Reported measurements

| compound | hole mass [m_e], measured |
|---|---|
| GaAs (band-edge density-of-states, low-temperature limit, heavy holes, 0 K) | 0.51 |